composition, source, vacancy migration energy [kJ/mol]
"Cu2O (activation enthalpy, from ratio of Cu self-diffusion to vacancy concentration, for Cu)", experimental, 50.24
"La0.9Sr0.1FeO3 (oxygen-deficient, activation energy of vacancy diffusion, for O)", experimental, 74
"KBr (approximate, cation vacancy, for K)", experimental, 64
NaCl (for Na), experimental, 77